RhBe2 is metallic, so its band gap is 0 eV.

LaRhSn is metallic, so its band gap is 0 eV.

The band gap of Ge3Rh5 is 0 eV, as it is metallic.

Rh7B3 is a metal ($E_g$ = 0 eV).

Ge10Rh4Y5 is a metal, with no band gap.

The accepted value for the band gap of rhodium diselenide (RhSe2) is approximately 0.6 eV.